Measured properties

## NiO (Fm-3m, rocksalt, bulk)
Experimental results
Néel temperature: 525 K

## DyBa2Cu4O8 (powder, Dy 2-D ordering)
Experimental results
Néel temperature: 1.1 K

## UCu5
Experimental results
Néel temperature: 15.2 K

## NiCO3
Experimental results
Néel temperature: 30 K

## SrFe2As2 (ThCr2Si2 type, approximate, Fe sublattice ordering)
Experimental results
Néel temperature: 200 K

## Cu3Sm(SeO3)2O2Cl (Pmmn, francisite)
Experimental results
Néel temperature: 35 K

## DyRhSn
Experimental results
Néel temperature: 8 K

## Mn(NH3)Cl2
Experimental results
Néel temperature: 2.6 K

## Mn1.98Cr0.02O3 (upper of two transitions)
Experimental results
Néel temperature: 80 K

## GeNi2O4 (Fd-3m, spinel, upper of two successive transitions)
Experimental results
Néel temperature: 12.08 K

## Fe0.03Cr0.965V0.005
Experimental results
Néel temperature: 162 K

## CsMnF3 (hexagonal)
Experimental results
Néel temperature: 51.4 K

## CoF2 (rutile)
Experimental results
Néel temperature: 37 K

## ErVO3 (distorted perovskite, ordering of Er sublattice)
Experimental results
Néel temperature: 16 K

## FeGeO3 (C2/c, clinopyroxene, upper transition; second antiferromagnetic transition at 14 K)
Experimental results
Néel temperature: 51 K

## HoCrO3 (Pnma, Ho sublattice)
Experimental results
Néel temperature: 12 K